Laboratory data

## Au ((111) face, fcc)
Lab-measured results
work function: 5.31 eV

## Ir (fcc, region (531)-(731))
Lab-measured results
work function: 4.9 eV

## Sm2O3 (effective work function at T, 1850 K)
Lab-measured results
work function: 3.1 eV

## K (Im-3m, polycrystal, bcc, mean of published values)
Lab-measured results
work function: 2.21 eV

## LaB6
Lab-measured results
work function: 2.8 eV

## Ir
Lab-measured results
work function: 5.35 eV

## Ga (film, deposited at 77 K, annealed below 273 K)
Lab-measured results
work function: 4.45 eV

## Fe (polycrystal, α, Richardson plot value, fitted with A)
Lab-measured results
work function: 4.5 eV

## Lu
Lab-measured results
work function: 3.1 eV

## Mo
Lab-measured results
work function: 4.25 eV

## Ge (old data)
Lab-measured results
work function: 4.85 eV

## CoO (film, polycrystalline)
Lab-measured results
work function: 4.6 eV

## Ba (average over several experimental determinations)
Lab-measured results
work function: 2.49 eV

## Er
Lab-measured results
work function: 3.1 eV

## Cu (film, as evaporated, unsintered)
Lab-measured results
work function: 4.6 eV

## Nb (thermionic cathode material)
Lab-measured results
work function: 3.96 eV